Experimental results

| composition | electronic permittivity, experimental |
|---|---|
| CoO (295 K) | 5.4 |
| CdCr2S4 (Fd-3m, spinel, 79 K) | 7.8 |